Laboratory data

Experiments find that SiO2 (α (trigonal), 298 K) has an elastic constant C11 of 87 GPa.